formula & method & thermal conductivity [W/(m K)] \\
\hline
SiO2 (amorphous, fused silica, 293 K) & experiment & 1.3 \\
Pd (pure, 373.15 K) & experiment & 73 \\
MgAl2O4 (ceramic, 773 K) & experiment & 9.4 \\
Pt (1400 K) & experiment & 87 \\
Cu (rounded guide value) & experiment & 380 \\
In2Te3 (F-43m, β, sphalerite, lattice part, 300 K) & experiment & 0.69 \\
Pb (300 K) & experiment & 36 \\
SnS (Pnma, lattice part, Li-doped p-type, along b, 298 K) & experiment & 3 \\
Y3Fe5O12 (garnet, 300 K) & experiment & 7.4 \\
Al2O3 (ceramic, 99% alumina substrate) & experiment & 33 \\
Si3N4 (ceramic, hot-pressed, 1273 K) & experiment & 17 \\
C (amorphous, 800 K) & experiment & 2.4 \\